Experimental results

InAs (F-43m, zincblende, 300 K) | experimental | electron mass 0.027 m_e
Si (density-of-states, per valley, 300 K) | experimental | electron mass 0.32 m_e